formula & method & density [g/cm³] \\
\hline
NbP (tetragonal, theoretical density) & experiment & 6.54 \\
Bi4Se2S (R-3m, laitakarite) & experiment & 8.28 \\
ZrO2 (cubic) & experiment & 6.09 \\
PbS (galena, from specific gravity) & experiment & 7.54 \\
Ca3Fe2(SiO4)3 (Ia-3d, andradite) & experiment & 3.8 \\
Si (293 K) & experiment & 2.34 \\
W (bcc, 293 K) & experiment & 19.26 \\
Na2CO3 & experiment & 2.533 \\
Ho (P63/mmc, hcp, 298 K) & experiment & 8.803 \\
Al2(UO2)3(PO4)2(OH)6(H2O)10 (phuralumite, monoclinic, calculated from X-ray cell) & experiment & 3.54 \\
Pb5(AsO4)3Cl (mimetesite, specific gravity) & experiment & 7.28 \\
MnSO4(H2O)3 (288 K) & experiment & 2.356 \\
GaP (zincblende, 300 K) & experiment & 4.13 \\
NbS2 (rhombohedral, 298 K) & experiment & 4.4 \\
HfSi2 & experiment & 7.98 \\
MgTiO3 (geikielite, rhombohedral) & experiment & 3.896 \\
Tm (P63/mmc, hcp, 298 K) & experiment & 9.314 \\
Fe2GeO4 (Fd-3m, spinel) & experiment & 5.55 \\
Al(OH)3 (P-1, nordstrandite) & experiment & 2.42 \\
RhNiAs (P4/nmm, zaccariniite, Cu2Sb type, calculated from X-ray cell) & experiment & 10.19 \\
NaIO4(H2O)3 (R3, trigonal) & experiment & 3.219 \\
ZnSb (orthorhombic, specific gravity) & experiment & 6.41 \\
Zr (initial density of shock-test sample) & experiment & 6.505 \\
SiO2 (low cristobalite (tetragonal)) & experiment & 2.32 \\
MgAl2O4 (spinel, red gem spinel, rounded value) & experiment & 3.6 \\
H2O (R-3, ice II, 98 K) & experiment & 1.17 \\
Dy0.33TaO3 (perovskite, from unit-cell volume) & experiment & 8.252 \\
MnUF6(H2O)3 (C2/c, monoclinic, X-ray density from lattice constants) & experiment & 4.398 \\
AlO(OH) (Cmcm, boehmite, measured specific gravity) & experiment & 3.03 \\
Cd (298 K) & experiment & 8.7 \\
Y3Al5O12 (garnet, doped with 1 at% Nd) & experiment & 4.56 \\
Cu0.335Se0.582(HSeO3)2CuCl3(H2O)3 (Pna21, X-ray density, 296 K) & experiment & 3.149 \\